How wide is the bandgap in Pb₅Sb₄S₁₁? It's 1.32 eV.

Ag₂PbGeS₄ is a semiconductor. Its bandgap is 1.68 eV.